{"formula": "Si (Fd-3m, diamond, enthalpy of atomisation at 298 K, 298 K)", "source": "lab-measured", "cohesive energy [kcal/mol]": 105}
{"formula": "Ni (Fm-3m, fcc, latent heat of sublimation)", "source": "lab-measured", "cohesive energy [kcal/mol]": 101}
{"formula": "Sc (enthalpy of formation of gaseous atoms, 298 K)", "source": "lab-measured", "cohesive energy [kcal/mol]": 93}
{"formula": "Tl (heat of formation of gaseous atoms)", "source": "lab-measured", "cohesive energy [kcal/mol]": 43}
{"formula": "Ar (solid, at the melting point)", "source": "lab-measured", "cohesive energy [kcal/mol]": 1.8}
{"formula": "Rb (Im-3m, bcc, latent heat of sublimation)", "source": "lab-measured", "cohesive energy [kcal/mol]": 20.5}
{"formula": "Co (enthalpy of formation of the gaseous atom at 25 C, 298 K)", "source": "lab-measured", "cohesive energy [kcal/mol]": 101.6}
{"formula": "Be (enthalpy of sublimation)", "source": "lab-measured", "cohesive energy [kcal/mol]": 77.9}
{"formula": "Bi (sublimation enthalpy to monatomic gas at 298 K, 298 K)", "source": "lab-measured", "cohesive energy [kcal/mol]": 49.5}
{"formula": "Zn (atomisation enthalpy at 300 K, 300 K)", "source": "lab-measured", "cohesive energy [kcal/mol]": 31}
{"formula": "Ba (heat of atomisation)", "source": "lab-measured", "cohesive energy [kcal/mol]": 42.5}
{"formula": "Al (Fm-3m, ccp, enthalpy of atomization, 298 K)", "source": "lab-measured", "cohesive energy [kcal/mol]": 78}
{"formula": "Nb (enthalpy of formation of gaseous atoms at 298 K, 298 K)", "source": "lab-measured", "cohesive energy [kcal/mol]": 172}
{"formula": "B (amorphous, atomization enthalpy at 298.15 K, 298.15 K)", "source": "lab-measured", "cohesive energy [kcal/mol]": 134.82}